According to lab measurements, Th2Al (given as specific gravity) has a density of 9.7 g/cm³.
According to lab measurements, Al5(PO4)(SO4)(OH)10(H2O)8 (hotsonite, triclinic) has a density of 2.1 g/cm³.
In the laboratory, PbGa2S4 (orthorhombic, calculated from X-ray cell) shows a density of 4.9 g/cm³.
According to lab measurements, Ti (initial density of shock samples) has a density of 4.5 g/cm³.
In the laboratory, NaAlSi2O6 (jadeite, given as specific gravity) shows a density of 3.3 g/cm³.
According to lab measurements, Na4P2O7 has a density of 2.5 g/cm³.
In the laboratory, MnSi (P213, cubic) shows a density of 6 g/cm³.
According to lab measurements, Ca2Al2Si3O10(OH)2 (Pma2, prehnite, X-ray density from cell) has a density of 2.9 g/cm³.
In the laboratory, Al2O3 (ceramic, pressureless sintered) shows a density of 4 g/cm³.
According to lab measurements, SiO2 (amorphous, film, grown by wet oxidation) has a density of 2.2 g/cm³.
In the laboratory, CaSn(OH)6 (burtite, X-ray density) shows a density of 3.2 g/cm³.
In the laboratory, Al (99.5% purity (1350 aluminum), 293 K) shows a density of 2.7 g/cm³.
In the laboratory, Ca2ZnSi2O7 (hardystonite) shows a density of 3.4 g/cm³.
In the laboratory, Na2SO4 (V, 298 K) shows a density of 2.7 g/cm³.
In the laboratory, PuB4 (tetragonal) shows a density of 9.3 g/cm³.
According to lab measurements, Au0.687Ag0.313 has a density of 17 g/cm³.
According to lab measurements, SrFe0.5W0.5O3 (perovskite, from unit-cell volume) has a density of 6.7 g/cm³.
In the laboratory, Tl6Ge2Te6 (experimental density, not X-ray) shows a density of 7.6 g/cm³.
In the laboratory, Po (β, rhombohedral) shows a density of 9.4 g/cm³.
According to lab measurements, Ca (fcc, 291 K) has a density of 1.5 g/cm³.
According to lab measurements, H3BO3 (triclinic, given as specific gravity) has a density of 1.5 g/cm³.
According to lab measurements, ZnSe2O5(H2O)3 (experimental density) has a density of 3.2 g/cm³.
In the laboratory, K4MnCl6 (trigonal) shows a density of 2.3 g/cm³.
According to lab measurements, Ag (Fm-3m, 3C, calculated from X-ray cell) has a density of 10 g/cm³.